Experimental results

## LiNi0.5Mn1.5O4 (spinel)
Experimental results
saturation moment per atom: 0.469 μB

## UCoGe (ordered moment, per U)
Experimental results
saturation moment per atom: 0.017 μB

## BaFe12O19 (M-type hexaferrite, magnetoplumbite)
Experimental results
saturation moment per atom: 0.625 μB

## SmNi3CoB
Experimental results
saturation moment per atom: 0.07 μB

## Pr2Co14BH4 (magnetization at 20 kOe, 298 K)
Experimental results
saturation moment per atom: 0.948 μB

## FeCr2S4
Experimental results
saturation moment per atom: 0.214 μB

## Pr2Co15Mn2 (77 K)
Experimental results
saturation moment per atom: 1.62 μB

## CrO2 (P42/mnm, rutile, extrapolated to infinite field, 77 K)
Experimental results
saturation moment per atom: 0.667 μB

## MnCo0.96Zr0.04Ge (P63/mmc, polycrystal, Ni2In type, 5 K)
Experimental results
saturation moment per atom: 0.833 μB

## CrTe2 (P-3m1, film, 1T, approximate, 7 monolayers thick, MBE-grown, 5 K)
Experimental results
saturation moment per atom: 1 μB

## YCo5 (P6/mmm, CaCu5 type, sum of Co site moments)
Experimental results
saturation moment per atom: 1.45 μB

## EuO
Experimental results
saturation moment per atom: 3.4 μB

## CuFe2O4 (spinel)
Experimental results
saturation moment per atom: 0.186 μB

## Ni0.555Ti0.156Fe2.289O4 (Fd-3m, spinel, 10 K)
Experimental results
saturation moment per atom: 0.3086 μB

## GdMn2 (Fd-3m, C15, extrapolated to infinite field, 4.2 K)
Experimental results
saturation moment per atom: 0.967 μB

## ErAl2 (Fd-3m, C15)
Experimental results
saturation moment per atom: 2.37 μB